Experimental results

Task: give the experimental result for CsF (direct).
Answer: band gap 9.8 eV

Task: give the experimental result for SiC (P63mc, 4H, 300 K).
Answer: band gap 3.3 eV

Q: What band gap has been measured for Cu2O (direct, formed by oxidation in air at 1000-1030 C)?
A: 2.1 eV.

Q: What band gap has been measured for PdSe2 (Pbca, distorted pyrite-type orthorhombic)?
A: 0.4 eV.